Laboratory data

| compound | unit cell, experimental |
|---|---|
| In2O3 (film, cubic, Eu-doped, 2 at% Eu/In in spray solution) | a = 10.13 Å |
| Ga4Ni (Im-3m) | a = 8.42 Å |
| AmI3 (PuBr3 type) | a = 4.28 Å, b = 13.94 Å, c = 9.97 Å |
| Cu3N (Pm-3m, film, anti-ReO3, nearly stoichiometric, 75.6% Cu) | a = 3.83 Å |